Values from experiment

formula	quadrupole splitting (measured) [mm/s]
Mg0.914Fe0.076Al1.999O4 (Fd-3m, spinel, Fe2+, smaller-splitting doublet; quenched from 1000 C, for Fe, 80 K)	2.2